[measured] As (298 K): heat capacity = 25 J/(mol K)
[measured] NaCN (298 K): heat capacity = 70 J/(mol K)
[measured] Ni5P2 (298 K): heat capacity = 152 J/(mol K)
[measured] Cr2Se3 (α, 298.15 K): heat capacity = 121 J/(mol K)